Measured properties

Researchers measured Na2NiAlF7 (spontaneous moment, extrapolated to 0 K) and found that its saturation moment per atom is 0.0076 μB.
When Co (from saturation magnetisation, 0 K) is measured, the saturation moment per atom is 1.7 μB.
Researchers measured ErFe0.4Mn1.6 (P63/mmc, powder, C14 (MgZn2 type), 4.2 K) and found that its saturation moment per atom is 2.5 μB.
When Co0.25Ni0.75 is measured, the saturation moment per atom is 0.89 μB.
Researchers measured Ag2NiInF7 (spontaneous moment, extrapolated to 0 K) and found that its saturation moment per atom is 0.0026 μB.
When La0.75Sr0.25MnO3 (4.2 K) is measured, the saturation moment per atom is 0.78 μB.
When Co2TiSn (low temperature compared to Tc) is measured, the saturation moment per atom is 0.5 μB.
When Ni (from saturation magnetisation, given as unpaired spins per atom) is measured, the saturation moment per atom is 0.6 μB.
Researchers measured TbAl1.6Ni0.4 and found that its saturation moment per atom is 2.1 μB.
When Co (P63/mmc, hcp, bulk) is measured, the saturation moment per atom is 1.7 μB.
When Co2MnSi (Fm-3m, L2_1) is measured, the saturation moment per atom is 1.2 μB.
When Cr3As2 (tetragonal, extrapolated to 0 K) is measured, the saturation moment per atom is 0.23 μB.